Measured properties

- Ga2O3 (β, above room temperature, relative to room temperature, along [100]): linear thermal expansion coefficient (experimental) 1.54 10⁻⁶/K
- SiO2 (quartz, mean across the α-β transition, along c, 273 to 1023 K): linear thermal expansion coefficient (experimental) 13.5 10⁻⁶/K